Reported measurements

Measurements on In2NiMnO6 (double perovskite) yield a unit cell of a = 5.135 Å, b = 5.337 Å, c = 7.546 Å.
Measurements on Na21Mn(SO4)10Cl3 (I-43d, d'ansite-(Mn)) yield a unit cell of a = 15.929 Å.
By experiment, one obtains for NaSn4(PO4)3 (R3c) a unit cell of a = 9.551 Å, c = 24.083 Å.
Measurements on (PbS)1.13TaS2 (orthorhombic misfit layer, PbS sublattice) yield a unit cell of b = 5.772 Å.
By experiment, one obtains for Al2SiO5 (kyanite) a unit cell of a = 7.11 Å, b = 7.84 Å, c = 5.57 Å.
Measurements on MnOOH (P-3m1, feitknechtite (β)) yield a unit cell of a = 3.32 Å, c = 4.71 Å.
Measurements on TlCrP2O7 (NaFeP2O7 (I) type) yield a unit cell of a = 7.483 Å, b = 9.891 Å, c = 8.208 Å.
By experiment, one obtains for HgTl2SnS4 (tetragonal) a unit cell of a = 7.859 Å, c = 6.7 Å.
Measurements on TaNb2HfZrTi (Im-3m, polycrystal, bcc) yield a unit cell of a = 3.38 Å.
Measurements on Mg3ClB7O13 (F-43c, high boracite, high-temperature cubic form) yield a unit cell of a = 12.1 Å.
Measurements on DyCo2.9Ga2.1 (HoNi2.6Ga2.4 type) yield a unit cell of a = 8.799 Å, c = 4.054 Å.
By experiment, one obtains for Ce3Ru4Al12 (P63/mmc, powder, Gd3Ru4Al12 type) a unit cell of a = 8.865 Å, c = 9.574 Å.
Measurements on La3B2N4 (orthorhombic) yield a unit cell of b = 6.412 Å.
By experiment, one obtains for HfF4 (monoclinic) a unit cell of a = 9.469 Å, b = 9.86 Å, c = 7.635 Å.
By experiment, one obtains for Pd15P2 (R-3, rhombohedral) a unit cell of a = 7.107 Å, c = 17.087 Å.
By experiment, one obtains for CaScAlSiO6 (powder, clinopyroxene) a unit cell of a = 9.886 Å, b = 8.996 Å, c = 5.448 Å.
Measurements on Ca2Al4Si4O16(H2O)9 (gismondine) yield a unit cell of a = 10.02 Å, b = 10.62 Å, c = 9.84 Å.
Measurements on AlPO4(H2O)2 (metavariscite) yield a unit cell of a = 5.182 Å, b = 9.511 Å, c = 8.452 Å.
By experiment, one obtains for ErLaO3 (orthorhombic) a unit cell of a = 6.07 Å.
By experiment, one obtains for As a unit cell of a = 3.761 Å, c = 10.541 Å.
Measurements on ZnCdIn4Sn2As8 (sphalerite-type) yield a unit cell of a = 6.005 Å.
Measurements on PNCa3 (orthorhombic antiperovskite, GdFeO3 type) yield a unit cell of a = 6.709 Å, b = 9.452 Å, c = 6.658 Å.
By experiment, one obtains for Cu2Sb (P4/nmm, C38 (Cu2Sb type)) a unit cell of a = 4.001 Å, c = 6.104 Å.
Measurements on BaTiO3 yield a unit cell of a = 3.99 Å.